Nb3Ga
Band-gap energy: 0 eV

Zr0.25Nb0.75
Band-gap energy: 0 eV